SnTe (approximate; cubic NaCl to rhombohedral transition) by measurement -> ferroelectric Curie temperature 100 K
K0.95Li0.05Ta0.44Nb0.56O3 (cooling run) by measurement -> ferroelectric Curie temperature 410 K